Laboratory data

## SiS2 (orthorhombic)
Measured results
unit cell: a = 5.61 Å, b = 5.54 Å, c = 9.57 Å

## Be (cph)
Measured results
unit cell: a = 2.27 Å